Values from experiment

Q: What reflectance has been measured for Ag3SbS3 (R3c, at 700 nm, pyrargyrite, R2, higher of two polarised reflectances)?
A: 28.1 %.

Q: What reflectance has been measured for V (at 1000 nm)?
A: 61 %.

Q: What reflectance has been measured for FeAs2 (Pnnm, at 580 nm, loellingite, R2, polarised, natural mineral)?
A: 51.7 %.

Q: What reflectance has been measured for Cu7Te5 (at 400 nm, rickardite, R2 polarisation)?
A: 37.4 %.